formula	effective paramagnetic moment (lab-measured) [μB]
DyPtSn (Fe2P type, for Dy)	11
Ca2CrO4Cl (for Cr)	1.7
Ni (approximate, from well above Curie temperature, for Ni)	1.7
EuHg5 (for Eu)	7.8
Os(NH3)6Br3 (for Os, 298 K)	1.8
V(NH3)6Cl2 (moment at single temperature, for V, 300 K)	3.9
Ho0.2Gd0.8Al2 (average over both rare earths)	8.4
PdSnF6 (for Pd)	3
Eu3Ni7B2 (for Eu)	3.2
PrRh4Sb9Sn3 (Im-3, filled skutterudite, for Pr, 100 to 200 K)	3.8
Cs2Cr(SO4)2(H2O)6 (for Cr, 90 K)	4.9
Cs3Mo2Cl9 (temperature-dependent, coupled Mo-Mo pairs, for Mo, 300 K)	0.42
YbCuGe (Curie-Weiss fit above 100 K, for Yb, along a)	4.3
K2Mn(SO4)2(H2O)6 (high spin, for Mn, 300 K)	5.9
Cr0.938Co0.062 (Curie-Weiss fit after subtracting Cr matrix susceptibility, for Co, 340 to 595 K)	2.9
FeI2 (for Fe)	5.9
GdRh (for Gd)	8
NdNi2Sn2 (for Nd)	3.7
Er2(SO4)3(H2O)8 (from room-temperature susceptibility, Curie law without Weiss constant, for Er, 298 K)	9.4
Nd (α, for Nd, 31 to 145 K)	3.3
Nd2(SO4)3(H2O)8 (for Nd, 300 K)	3.5
Ni (for Ni)	1.6
MnGeO3 (R-3, ilmenite, for Mn)	5.9
MnSO4 (for Mn)	5.9